Reported measurements

composition, source, magnetic order
Fe2.4Co0.6P, experimental, ferromagnetic
"Mn2O3 (I41/amd, γ, tetragonal spinel-like)", experimental, ferrimagnetic
K2NiF4 (perovskite), experimental, antiferromagnetic
ZrZn2 (weak ferromagnet), experimental, ferromagnetic
"CaMn0.9Nb0.1O3 (mostly C-type, charge ordered, coexisting minor magnetic phases)", experimental, antiferromagnetic
"MnF2 (P42/mnm, rutile, spins along tetragonal axis)", experimental, antiferromagnetic
Pr0.05Ca0.95MnO3, experimental, ferrimagnetic
GdTe (Fm-3m), experimental, antiferromagnetic
"CrSBr (bulk, ferromagnetic layers coupled antiferromagnetically)", experimental, antiferromagnetic
CePt2Sn2, experimental, antiferromagnetic
"UAs (type IA, 4.2 K)", experimental, antiferromagnetic
"K2CuCl4(H2O)2 (P42/mnm, K2CuCl4·2H2O type)", experimental, ferromagnetic